Experiment gives In0.99Zr0.01O1.505 (for O) an activation energy of diffusion of 1.8 eV.